Values from experiment

As measured, Au (heat of sublimation at 0 K, 0 K) is found to have a cohesive energy of 368 kJ/mol.
Ba (standard atomization enthalpy) was studied experimentally, and its cohesive energy equals 176 kJ/mol.
As measured, Mo (enthalpy of atomization at 298 K, 298 K) is found to have a cohesive energy of 659 kJ/mol.
As measured, Tm (P63/mmc, hcp, sublimation enthalpy at 298 K, 298 K) is found to have a cohesive energy of 232.2 kJ/mol.
As measured, Te (atomisation enthalpy at 298.15 K, 298 K) is found to have a cohesive energy of 196.7 kJ/mol.
As measured, Ti (enthalpy of atomisation) is found to have a cohesive energy of 473 kJ/mol.
Zr (enthalpy of atomization at 298.15 K, 298.15 K) was studied experimentally, and its cohesive energy equals 608.8 kJ/mol.
As measured, Au (Fm-3m, fcc) is found to have a cohesive energy of 365.51 kJ/mol.
As measured, Ar (fcc, latent heat of sublimation, 0 K) is found to have a cohesive energy of 7.74 kJ/mol.
V (enthalpy of atomisation at 298.15 K, 298 K) was studied experimentally, and its cohesive energy equals 514.6 kJ/mol.
As measured, K (standard enthalpy of atomization at 298 K, 298 K) is found to have a cohesive energy of 89.8 kJ/mol.
Bi (atomization enthalpy at 298 K, 298 K) was studied experimentally, and its cohesive energy equals 207 kJ/mol.